Values from experiment

Measurements on Bi2Te3 (lattice part, 298 K) yield a thermal conductivity of 1.6 W/(m K).
Measurements on Yb0.06Y2.94Al5O12 (149 K) yield a thermal conductivity of 19 W/(m K).
By experiment, one obtains for Tm (P63/mmc, hcp, 300 K) a thermal conductivity of 17 W/(m K).
Measurements on W (room temperature or 0-100 C mean) yield a thermal conductivity of 172 W/(m K).
By experiment, one obtains for B (293 K) a thermal conductivity of 29 W/(m K).
Measurements on BaSnO3 (ceramic, cubic, about 95% dense, 1273 K) yield a thermal conductivity of 3.2 W/(m K).
Measurements on Cr (293 K) yield a thermal conductivity of 90 W/(m K).
By experiment, one obtains for TiO2 (ceramic, rough guide value, 673 K) a thermal conductivity of 3.8 W/(m K).
Measurements on Zr0.5Hf0.5Co0.9Ni0.1Sb (half-Heusler, n-type, approximate, 298 K) yield a thermal conductivity of 5.5 W/(m K).
Measurements on S (300 K) yield a thermal conductivity of 0.27 W/(m K).
Measurements on Cd (256 K) yield a thermal conductivity of 93 W/(m K).
By experiment, one obtains for AgGaS2 (along c, 293 K) a thermal conductivity of 1.4 W/(m K).
By experiment, one obtains for Cd (273 K) a thermal conductivity of 92 W/(m K).
By experiment, one obtains for Si3N4 (P63/m, ceramic, β, grain-oriented, Y2O3 additive, tape-cast and HIPed at 2773 K, along stacking direction) a thermal conductivity of 65 W/(m K).
By experiment, one obtains for Mg2Al4Si5O18 (ceramic, cordierite, density 2.3 g/cm3, not fully dense, 573 K) a thermal conductivity of 2.6 W/(m K).
By experiment, one obtains for Ge (473 K) a thermal conductivity of 40 W/(m K).
By experiment, one obtains for Si (100 K) a thermal conductivity of 900 W/(m K).
By experiment, one obtains for Ti (bulk) a thermal conductivity of 22 W/(m K).
By experiment, one obtains for SiO2 (crystalline, 293 K) a thermal conductivity of 7.1 W/(m K).
Measurements on MgAl2O4 (Fd-3m, ceramic, spinel, 7.7% porosity, 500 K) yield a thermal conductivity of 13 W/(m K).
Measurements on MgAl2O4 (Fd-3m, spinel, 308 K) yield a thermal conductivity of 14 W/(m K).
Measurements on Ge0.3Si0.7 (p-type, 1.8e20 cm-3 B, 973 K) yield a thermal conductivity of 4.2 W/(m K).
By experiment, one obtains for PbS (lattice part, natural undoped sample, 200 K) a thermal conductivity of 3.1 W/(m K).
By experiment, one obtains for Nb0.705Sn0.295 (vapour-deposited strip, Tc 18.3 K, 28 K) a thermal conductivity of 2.4 W/(m K).